Experimental results

| formula | refractive index, lab-measured |
|---|---|
| Sr4NaLiNb10O30 (at 633 nm, orthorhombic, least principal value, 298 K) | 2.27 |
| Be (at 688.8 nm, 298 K) | 3.47 |
| BaTiO3 (Pm-3m, cubic, paraelectric phase at the Curie point) | 2.42 |
| KBr (infrared window material, rounded) | 1.5 |
| HIO3 (at 650 nm, α, axes in IRE convention, a = 5.8878 A, along a, 298 K) | 1.9812 |
| As2S3 (amorphous, at 400 nm) | 3.09 |
| PuF4 (at 589 nm, ZrF4 type, greatest principal value) | 1.629 |
| UO4(H2O)4 (at 589 nm, studtite, least principal value) | 1.537 |
| MgCO3(H2O)5 (at 589 nm, lansfordite, natural crystals from Cogne, greatest principal value) | 1.508 |
| TlBr0.457I0.543 (at 10800 nm, 298 K) | 2.369 |
| SiO2 (at 589 nm, β-quartz (low-temperature, trigonal), in the basal plane) | 1.544 |
| Si25As25Te50 (amorphous, infrared glass) | 2.93 |
| (NH4)2Co(SO4)2(H2O)6 (at 589 nm, middle principal value) | 1.494 |
| NaCl (IR window material) | 1.52 |
| SiC (15R, along c) | 2.687 |
| ZnSe (at 632.8 nm, 300 K) | 2.592 |
| KCl (at 632 nm) | 1.49 |
| ZrO2 (film, deposited at 0.0026 Pa on 30 C substrate) | 1.9 |
| MnSO4(H2O)7 (P21/c, at 589 nm, mallardite, least principal value) | 1.462 |
| Zn2(AsO4)(OH) (Pnnm, at 589 nm, adamite, least principal value) | 1.722 |
| GaSe (at 5300 nm, in the basal plane, 293 K) | 2.83 |
| K2Mg5(Si2O5)6 (at 589 nm, middle principal value) | 1.543 |
| GaP (at 650 nm) | 3.3 |
| CuAl6(PO4)4(OH)8(H2O)4 (at 589 nm, turquoise, aggregate mean) | 1.62 |
| Na3AlF6 (at 589 nm, cryolite, α, least principal value) | 1.3385 |
| NiO0.37F1.26 (orthorhombic, approximate value) | 1.654 |
| AgInSe2 (at 10000 nm, along c) | 2.6274 |
| SiO2 (at 575 nm, α-quartz, unimplanted) | 1.545 |
| MnSiF6(H2O)6 (at 589 nm) | 1.357 |
| LiNbO3 (at 441.6 nm, stoichiometric composition, along c, 298 K) | 2.2841 |
| HgS (at 589 nm, cation coordination 4, mean if anisotropic) | 3.37 |
| NaF (average over directions) | 1.32 |